AgGaS2 (I-42d, chalcopyrite) | experimental | band gap 2.68 eV